[experimental] Eu14Hg51 (P6/m, Gd14Ag51 type): unit cell = a = 13.57 Å, c = 9.74 Å
[experimental] Pr3BiTi3O12: unit cell = a = 5.375 Å, b = 5.375 Å, c = 32.8 Å
[experimental] Ca9Zn4Sb9 (Ca9Mn4Bi9 type): unit cell = a = 21.92 Å, b = 12.5 Å, c = 4.54 Å
[experimental] Li2Fe2O4 (tetragonal): unit cell = a = 4.049 Å, c = 8.742 Å
[experimental] Gd2(WO4)3: unit cell = a = 7.656 Å, b = 11.413 Å, c = 11.388 Å
[experimental] Li1.6Mn0.8Ni0.2O2.6 (R-3m, powder, α-NaFeO2 type): unit cell = a = 2.852 Å, c = 14.225 Å
[experimental] Cu8GeSe5.1Te0.9 (trigonal, 100 K): unit cell = a = 7.32 Å, c = 17.922 Å
[experimental] Hg2(SCN)2 (orthorhombic): unit cell = a = 15.71 Å, b = 6.43 Å, c = 6.38 Å